According to lab measurements, KBr (from doped material, for K) has a vacancy migration energy of 0.667 eV.
According to lab measurements, Sn has a vacancy migration energy of 0.68 eV.
According to lab measurements, NaCl (anion vacancy; diffusion activation energy minus half Schottky energy, for Cl) has a vacancy migration energy of 1.1 eV.
According to lab measurements, CaF2 (for F) has a vacancy migration energy of 0.56 eV.
According to lab measurements, MgO (from vacancy mobility, doped with trivalent Al, Sc or Fe, for Mg) has a vacancy migration energy of 2.27 eV.
According to lab measurements, NaCl (cation vacancy, anion contribution neglected, for Na) has a vacancy migration energy of 0.8 eV.
According to lab measurements, Ge (200 K) has a vacancy migration energy of 0.6 eV.
According to lab measurements, Si (low-resistivity p-type, V++ vacancy) has a vacancy migration energy of 0.32 eV.
In the laboratory, Au (fcc) shows a vacancy migration energy of 0.8 eV.
According to lab measurements, KCl (for K) has a vacancy migration energy of 0.73 eV.
In the laboratory, CaF2 (Fm-3m, fluorite, anion vacancy, well below Tc, for F) shows a vacancy migration energy of 0.4 eV.
In the laboratory, NaCl (from extrinsic low-temperature region, for Na) shows a vacancy migration energy of 0.77 eV.
According to lab measurements, Cu (monovacancy) has a vacancy migration energy of 0.72 eV.
In the laboratory, Ag (fcc) shows a vacancy migration energy of 0.66 eV.
According to lab measurements, Cu (quenched-in vacancies, stage III annealing) has a vacancy migration energy of 0.72 eV.
According to lab measurements, NaCl (from doped material, for Cl) has a vacancy migration energy of 0.86 eV.
According to lab measurements, Si (doubly negatively charged vacancy, heavily doped n-type, for Si) has a vacancy migration energy of 0.18 eV.
In the laboratory, PbBr2 (anion vacancy, migration enthalpy, for Br) shows a vacancy migration energy of 0.3 eV.
According to lab measurements, Fe (recovery stage III) has a vacancy migration energy of 0.6 eV.
In the laboratory, KF (for K) shows a vacancy migration energy of 0.84 eV.
According to lab measurements, Ta (Im-3m, bcc, deduced from annealing stage III after irradiation) has a vacancy migration energy of 0.7 eV.
According to lab measurements, Au (approximate, attributed to monovacancies) has a vacancy migration energy of 0.9 eV.
According to lab measurements, AgCl (Fm-3m, rocksalt, Debye-Hückel defect interactions included, for Ag) has a vacancy migration energy of 0.27 eV.
According to lab measurements, Al (single vacancy; self-diffusion activation energy minus vacancy formation energy) has a vacancy migration energy of 0.64 eV.